Experimental results

| composition | thermal conductivity [W/(m K)], measured |
|---|---|
| SiO2 (amorphous, fused silica glass, 400 K) | 1.51 |
| NaF (298 K) | 21.1 |
| Mn (173 K) | 7 |
| AlN (ceramic, hot-pressed, 298 K) | 150 |
| C (amorphous, 273.2 K) | 1.4 |
| CeO2 (ceramic, not fully dense, bulk density 6.20 g/cm3, 366 K) | 10.9 |
| SiO2 (quartz, in the basal plane, 623 K) | 3.31 |
| Cu2GeSe3 (low-temperature modification, sample with excess chalcogen) | 2.4 |
| Al2TiO5 (ceramic, orthorhombic, 293 K) | 2 |
| Ag (at either 0 C or 20 C, 273 to 293 K) | 418 |
| Ag | 431 |
| Al2O3 (at theoretical density, 373 K) | 30.25 |